Researchers measured Co (1500 K) and found that its thermal conductivity is 43.7 W/(m K). When U0.8Pu0.2O2 (873 K) is measured, the thermal conductivity is 3.3 W/(m K). When Cu (pure copper) is measured, the thermal conductivity is 385 W/(m K). Researchers measured Ag (99.99% pure, 1073 K) and found that its thermal conductivity is 370 W/(m K). Researchers measured Au0.504Ag0.496 (approximate, alloy composition given in wt%, 273 K) and found that its thermal conductivity is 61 W/(m K). Researchers measured CaMgSi2O6 (diopside, 293 K) and found that its thermal conductivity is 4.27 W/(m K). Researchers measured Bi2Te3 (film, cross-plane, PLD film, approximate value, 298 K) and found that its thermal conductivity is 1.1 W/(m K). When Y (300 K) is measured, the thermal conductivity is 17.2 W/(m K). When MgO (295 K) is measured, the thermal conductivity is 61 W/(m K). Researchers measured Al and found that its thermal conductivity is 220 W/(m K). When H2O (ice, below 0 C) is measured, the thermal conductivity is 2.23 W/(m K). When Zn0.99Al0.01O (RF plasma powder sample, 1050 K) is measured, the thermal conductivity is 10.6 W/(m K). Researchers measured CdSnAs2 (298 K) and found that its thermal conductivity is 9.2 W/(m K). Researchers measured BeO (ceramic, over 99% pure, over 99% dense, highest attained, 298 K) and found that its thermal conductivity is 310 W/(m K). When Ti (high-purity grade, 423 K) is measured, the thermal conductivity is 19.7 W/(m K). Researchers measured SiO2 (amorphous, 373 K) and found that its thermal conductivity is 1.59 W/(m K). Researchers measured ZrN0.92 (ceramic, 300 K) and found that its thermal conductivity is 28.2 W/(m K). When Mo (1000 K) is measured, the thermal conductivity is 118 W/(m K). When Nb2AlC (211 MAX phase, 298 K) is measured, the thermal conductivity is 23 W/(m K). When Sn (298 K) is measured, the thermal conductivity is 70 W/(m K). When Ti3AlC2 (312 MAX phase, 298 K) is measured, the thermal conductivity is 40 W/(m K). When Cu (77 K) is measured, the thermal conductivity is 550 W/(m K). When Al (bulk, 300 K) is measured, the thermal conductivity is 237 W/(m K). When KGd(WO4)2 (Yb-doped, along b, 373 K) is measured, the thermal conductivity is 3.8 W/(m K).